Experiments find that Co (polycrystal, fcc, ferromagnetic, for Co, 1045 to 1321 K) has a diffusion prefactor D0 of 0.5 cm²/s. Experiment gives Cu0.907Ni0.093 (polycrystal, for Zn, 1068 to 1313 K) a diffusion prefactor D0 of 0.36 cm²/s. Experiments find that MgO (for Ca, 1063 to 2123 K) has a diffusion prefactor D0 of 0.00089 cm²/s. Experiments find that V0.02Zr0.98 (polycrystal, for V, 1166 to 1480 K) has a diffusion prefactor D0 of 7e-06 cm²/s. Experiment gives Zn (for Cu, 611 to 688 K) a diffusion prefactor D0 of 2 cm²/s. Experiment gives NaBr (Fm-3m, NaCl type, for Na, 773 to 953 K) a diffusion prefactor D0 of 0.67 cm²/s. Experiment gives Zr (Im-3m, β, for C, 1143 to 1523 K) a diffusion prefactor D0 of 0.089 cm²/s. Experiment gives Pd (dilute alpha-phase Pd-H, for H) a diffusion prefactor D0 of 0.0029 cm²/s. Experiments find that Pu0.4Zr0.6 (εβ, intrinsic diffusion in concentration gradient, for Pu) has a diffusion prefactor D0 of 0.001 cm²/s. Experiment gives W (β, chemical diffusion, 2 at% Pt, from higher temperatures, for Pt, 1573 to 2016 K) a diffusion prefactor D0 of 310 cm²/s. Experiment gives Ni0.96Sn0.04 (polycrystal, chemical interdiffusion, for Sn, 1223 to 1473 K) a diffusion prefactor D0 of 1.9 cm²/s. Experiment gives Pd (dilute hydrogen, for H, 533 to 913 K) a diffusion prefactor D0 of 0.0029 cm²/s. Experiment gives SiC (α, n-type, for Al, 2223 to 2673 K) a diffusion prefactor D0 of 8 cm²/s. Experiment gives Ta (Im-3m, bcc, high-temperature term of two-exponential fit, for Ta) a diffusion prefactor D0 of 10 cm²/s. Experiment gives Pb0.26Tl0.74 (for Tl, 479 to 594 K) a diffusion prefactor D0 of 0.19 cm²/s. Experiment gives Ti (polycrystal, β, first of two listed Arrhenius terms, for Fe, 1173 to 1873 K) a diffusion prefactor D0 of 0.0078 cm²/s.